Measured properties

Researchers measured Al4(OH)10SO4(H2O)10 (at 589 nm, greatest principal value) and found that its refractive index is 1.471.

Researchers measured Ba0.67Pb0.33(UO2)2(VO4)2(H2O)5 (francevillite, greatest principal value) and found that its refractive index is 2.002.

When Na4SiO4 (at 589 nm, hexagonal, single listed value) is measured, the refractive index is 1.53.

When CaF2 (at 8840 nm) is measured, the refractive index is 1.331.

Researchers measured Na6K2Si6Al6O24(SO4)(H2O)2 (P63, at 589 nm, pitiglianoite, in the basal plane) and found that its refractive index is 1.508.

Researchers measured Be3Al2Si6O18 (at 589 nm, beryl, in the basal plane) and found that its refractive index is 1.586.

When Be3Al2Si6O18 (at 589 nm, beryl, hydrothermal synthetic emerald, Cr-doped, in the basal plane) is measured, the refractive index is 1.573.

When Ca2H2Si2O7(H2O) (Fdd2, at 589 nm, suolunite, greatest principal value) is measured, the refractive index is 1.623.

When Al2O3 (corundum, ruby, about 0.05% Cr; approximate) is measured, the refractive index is 1.76.

When AlOHSO4(H2O)5 (at 589 nm, middle principal value) is measured, the refractive index is 1.46.

When PbF2 (Fm-3m, at 300 nm, fluorite) is measured, the refractive index is 1.9366.

When (NH4)2Ti(SO4)3 (at 589 nm, least principal value) is measured, the refractive index is 1.684.

Researchers measured CaMg0.82Fe0.18(CO3)2 (R-3, at 671 nm, dolomite, along c) and found that its refractive index is 1.5116.

When Al (at 600 nm) is measured, the refractive index is 1.2.

Researchers measured Pb0.596Si0.404O1.404 (amorphous, at 632.8 nm, quenched PbO-SiO2 glass) and found that its refractive index is 2.021.

When ZnFe4(SO4)6(OH)2(H2O)18 (P-1, at 589 nm, zincocopiapite, middle principal value) is measured, the refractive index is 1.554.

When CaF2 (Fm-3m, at 760.82 nm, fluorite, relative to air) is measured, the refractive index is 1.431.

Researchers measured Y(NO3)3(H2O)4 (at 589 nm, greatest principal value) and found that its refractive index is 1.57.

Researchers measured Mg3Si2O5(OH)4 (at 589 nm, serpentine, monoclinic, greatest principal value) and found that its refractive index is 1.56.

Researchers measured Fe3(SO4)2(OH)5(H2O)2 (R3m, at 589 nm, carphosiderite (cyprusite), natural mineral, slight Al substitution for Fe, in the basal plane) and found that its refractive index is 1.83.

Researchers measured Na2CO3 (at 589 nm, monoclinic, middle principal value) and found that its refractive index is 1.537.

When Ca1.944Al2.092Fe0.981Mn0.009Si2.969O12(OH) (at 589 nm, epidote, natural, least principal value) is measured, the refractive index is 1.755.

Researchers measured CaPb3Al2Si10O24(OH)6 (at 589 nm, wickenburgite, in the basal plane) and found that its refractive index is 1.6918.

When S (at 589 nm, α, orthorhombic, orthorhombic) is measured, the refractive index is 2.0377.